As measured, SiC (100 gm load, approximate average over grain sizes, 298 K) is found to have a Vickers hardness of 34 GPa.

As measured, Al (annealed) is found to have a Vickers hardness of 0.12 GPa.

As measured, V2AlC (polycrystal, 211 MAX phase, 100 N load, 75 um grains) is found to have a Vickers hardness of 2.5 GPa.

Y2O3 (ceramic, cubic) was studied experimentally, and its Vickers hardness equals 7.2 GPa.

As measured, Si3N4 (ceramic, sintered with 5.56% Y2O3 and 1.85% Al2O3, 99.4% dense, 298 K) is found to have a Vickers hardness of 15 GPa.

Al (Fm-3m, fcc, Meyer hardness, 1.08 HV) was studied experimentally, and its Vickers hardness equals 0.17 GPa.

As measured, WC (hexagonal, approximate, 298 K) is found to have a Vickers hardness of 18 GPa.

As measured, SiC (ceramic, densified with 1.65 wt% Al at 1950 C, mixed 6H/4H/15R polytypes, 298 K) is found to have a Vickers hardness of 23 GPa.